Rh2P is a metal, with no band gap. RhMo is metallic, so its band gap is 0 eV.